Reported measurements

Experiments find that BaF2 has a formation enthalpy of -287.7 kcal/mol.
Experiments find that MoO3 has a formation enthalpy of -180 kcal/mol.
Experiments find that K2S2O6 has a formation enthalpy of -415.72 kcal/mol.
Experiment gives UBr2Cl2 (relative to gaseous Br2 or I2, inferred from tabulated entropies, 298 K) a formation enthalpy of -230.6 kcal/mol.
Experiment gives As2O3 (porcelain-like, from crystalline arsenic) a formation enthalpy of -156.4 kcal/mol.
Experiment gives YI3 (298 K) a formation enthalpy of -147.4 kcal/mol.
Experiments find that Mn5N2 (298 K) has a formation enthalpy of -57.8 kcal/mol.
Experiment gives YCl3 (298 K) a formation enthalpy of -239.16 kcal/mol.
Experiment gives Al2O3 a formation enthalpy of -399 kcal/mol.
Experiment gives HBO2 (298 K) a formation enthalpy of -191.87 kcal/mol.
Experiments find that PbBr2 (3rd law analysis, 298.15 K) has a formation enthalpy of -66.57 kcal/mol.
Experiments find that ZrSi2 (298 K) has a formation enthalpy of -38 kcal/mol.
Experiment gives CrN (298 K) a formation enthalpy of -28.26 kcal/mol.
Experiment gives MnSi (298 K) a formation enthalpy of -14.48 kcal/mol.
Experiment gives OsO4 (white) a formation enthalpy of -93.4 kcal/mol.
Experiment gives Fe(OH)3 (precipitated, 298 K) a formation enthalpy of -197 kcal/mol.
Experiments find that Ca2Al2SiO7 (gehlenite, 298 K) has a formation enthalpy of -945.55 kcal/mol.
Experiment gives Be2C (cubic) a formation enthalpy of -28 kcal/mol.
Experiment gives H2PtCl6(H2O)6 (298 K) a formation enthalpy of -572.9 kcal/mol.
Experiments find that PbTeO3(H2O)0.667 (amorphous, 298 K) has a formation enthalpy of -185.5 kcal/mol.
Experiment gives S (monoclinic, relative to orthorhombic S) a formation enthalpy of 0.08 kcal/mol.
Experiment gives NaOH a formation enthalpy of -102.7 kcal/mol.
Experiment gives VI2 (298 K) a formation enthalpy of -60.1 kcal/mol.
Experiments find that U(SO4)2 (298 K) has a formation enthalpy of -534 kcal/mol.
Experiments find that PuF4 (298 K) has a formation enthalpy of -414.4 kcal/mol.
Experiments find that Yb2O3 has a formation enthalpy of -436 kcal/mol.
Experiments find that LaMg (298 K) has a formation enthalpy of -4.3 kcal/mol.
Experiment gives LaAl2 (298 K) a formation enthalpy of -36 kcal/mol.